formula, source, Young's modulus [GPa]
"BeO (hexagonal, 99.5% dense, 1473 K)", lab-measured, 331
"Ge (quasi-isotropic, 298 K)", lab-measured, 130.3
"Al (along [110], 298 K)", lab-measured, 72
Si (approximate), lab-measured, 156